Experiment gives TiB2 a linear thermal expansion coefficient of 8.5 10⁻⁶/K. Experiment gives Ni2SiO4 (liebenbergite (olivine), Pbnm setting, along c, 298 to 1173 K) a linear thermal expansion coefficient of 11.2 10⁻⁶/K. Experiment gives Mo0.99Ti0.01 (provisional values, well-annealed alloy, 0.5 wt% Ti, 293 K) a linear thermal expansion coefficient of 5.1 10⁻⁶/K. Experiment gives TiC (ceramic, 273 to 1273 K) a linear thermal expansion coefficient of 8.5 10⁻⁶/K. Experiments find that K0.835Na0.165AlSi3O8 (microcline, along b, 1273 K) has a linear thermal expansion coefficient of 1.18 10⁻⁶/K. Experiment gives Fe (ingot iron, commercial purity, 373 K) a linear thermal expansion coefficient of 13 10⁻⁶/K. Experiment gives Ni0.645Pd0.355 (well-annealed alloy, 50 wt% Ni, 750 K) a linear thermal expansion coefficient of 17.4 10⁻⁶/K. Experiments find that TiO (Fm-3m, halite type) has a linear thermal expansion coefficient of 9.19 10⁻⁶/K. Experiments find that Cr2O3 (298 to 1473 K) has a linear thermal expansion coefficient of 8.7 10⁻⁶/K. Experiment gives SiO2 (amorphous, fused quartz, labelled only quartz, 293 K) a linear thermal expansion coefficient of 0.59 10⁻⁶/K. Experiments find that YB6 (true coefficient, from linear fit in T over 273-973 K, 973 K) has a linear thermal expansion coefficient of 9.08 10⁻⁶/K. Experiments find that Ho5Co6Sn18 (I41/acd, polycrystal, Tb5Rh6Sn18 type, along c, 295 to 443 K) has a linear thermal expansion coefficient of 13.6 10⁻⁶/K.